Measurements on UO2 yield a transverse speed of sound of 2750 m/s. By experiment, one obtains for LiNbO3 (R3c, congruent composition, polarised along X or Y, along c) a transverse speed of sound of 3588.5 m/s.